Measured properties

Q: What refractive index has been measured for SiO2 (P42/mnm, at 589 nm, stishovite, single value)?
A: 1.8.

Q: What refractive index has been measured for CaSiO3 (at 589 nm, wollastonite (triclinic), greatest principal value)?
A: 1.6.

Q: What refractive index has been measured for Bi12TiO20 (sillenite)?
A: 2.6.

Task: give the experimental result for LiIO3 (at 2000 nm, hexagonal, along c, 298 K).
Answer: refractive index 1.7

Task: give the experimental result for PbCl2 (at 589 nm, cotunnite).
Answer: refractive index 2.2

Task: give the experimental result for ZnSe (polycrystal, at 10000 nm).
Answer: refractive index 2.4

Task: give the experimental result for CdSe (over 1-8 um).
Answer: refractive index 2.5

Q: What refractive index has been measured for Be3SiO4(OH)2(H2O) (at 589 nm, beryllite, greatest principal value)?
A: 1.6.

Q: What refractive index has been measured for NaBePO4 (P21/c, at 535 nm, beryllonite, Tl line, least principal value)?
A: 1.6.

Q: What refractive index has been measured for La2O3 (film, sol-gel dip coating, visible)?
A: 1.8.

Task: give the experimental result for ZnS (F-43m, at 589.3 nm, zincblende).
Answer: refractive index 2.4

Q: What refractive index has been measured for Si3N4 (amorphous, at 632.8 nm)?
A: 2.

Task: give the experimental result for SiO2 (amorphous, film, visible range, exact wavelength not stated; layer in tin sulfide-silica multilayer).
Answer: refractive index 1.5

Task: give the experimental result for Be3Al2Si6O18 (at 589 nm, beryl, mean of ordinary and extraordinary).
Answer: refractive index 1.6

Q: What refractive index has been measured for CdS (film, at 700 nm)?
A: 2.

Q: What refractive index has been measured for (ZrO2)0.89(Y2O3)0.11 (at 435.8 nm, cubic)?
A: 2.2.

Task: give the experimental result for BaMgF4 (at 530 nm, along c).
Answer: refractive index 1.5

Task: give the experimental result for K3Fe(CN)6 (P21/c, at 589 nm, monoclinic, middle principal value).
Answer: refractive index 1.6

Task: give the experimental result for ZnS (3-5 um infrared band).
Answer: refractive index 2.2

Q: What refractive index has been measured for AsS (at 740 nm, realgar, greatest principal value, 298 K)?
A: 2.6.

Q: What refractive index has been measured for YAlO3 (perovskite, Ce-doped scintillator)?
A: 1.9.

Q: What refractive index has been measured for Fe2(SO4)3(H2O)9 (at 589 nm, coquimbite, in the basal plane)?
A: 1.5.

Q: What refractive index has been measured for ZnSe (at 546 nm, 293 K)?
A: 2.7.

Q: What refractive index has been measured for Nd(BO2)3 (at 589 nm, middle principal value)?
A: 1.8.

Q: What refractive index has been measured for P (violet, monoclinic, long-wavelength limit)?
A: 2.6.

Task: give the experimental result for MgF2 (film, evaporated film, approximate).
Answer: refractive index 1.4

Q: What refractive index has been measured for NaMnPO4 (at 589 nm, least principal value)?
A: 1.7.

Task: give the experimental result for CuAl6(PO4)4(OH)8(H2O)5 (at 589 nm, turquoise).
Answer: refractive index 1.6

Task: give the experimental result for SeO2 (at 589 nm).
Answer: refractive index 1.8

Q: What refractive index has been measured for BaTiO3 (film, at 1064 nm)?
A: 2.2.

Q: What refractive index has been measured for Mn3O4 (hausmannite, lithium light, in the basal plane)?
A: 2.5.

Q: What refractive index has been measured for Al2(SO4)3(H2O)18 (at 589 nm, alunogen, least principal value)?
A: 1.5.